Experimental results

When K2SO4 (at 589 nm, orthorhombic, greatest principal value) is measured, the refractive index is 1.498.